In the laboratory, CaB6 (cubic) shows a Young's modulus of 379 GPa.
In the laboratory, Cu (polycrystal, typical value, deoxidised copper, 298 K) shows a Young's modulus of 110 GPa.
In the laboratory, Sc (P63/mmc, α, hcp, 300 K) shows a Young's modulus of 75 GPa.
According to lab measurements, Yb2Si2O7 (β) has a Young's modulus of 168 GPa.